composition	bond length (measured) [Å]
FeSe2 (Pnnm, marcasite, for Se-Se)	2.55